Values from experiment

Experiments find that SiC (P63mc, 6H, indirect, below 5 K) has a band gap of 3.03 eV.